CuAl0.5Ga0.5Se2 is a semiconductor. Its band gap is 2.21 eV. Another example is LaCuOTe, with a band gap of about 2.31 eV.